Reported measurements

compound, source, Curie-Weiss temperature [K]
Mn2VO(PO4)2(H2O) (Curie-Weiss fit over 150-300 K), experimental, -46
Na5Fe2CoF14 (powder), experimental, -100
"Fe3Si2O5(OH)4 (powder, greenalite, powder average)", experimental, 24
GdNi2B2C, experimental, -1
KMn0.195Ni0.805F3, experimental, -238
Eu2TiO4 (K2NiF4 type), experimental, 10
"NdRu4Sb12 (Im-3, filled skutterudite, Curie-Weiss fit above 50 K)", experimental, -28
"NdP (Fm-3m, NaCl type)", experimental, 11
"CePdSb (P63/mmc, CaIn2 type)", experimental, 10
CoBr2(H2O)2 (C2/m), experimental, 0
"Co1.4Zn0.6TiO4 (Fd-3m, ceramic, spinel, Curie-Weiss fit 77 to 300 K)", experimental, -49
CrI3 (powder), experimental, 70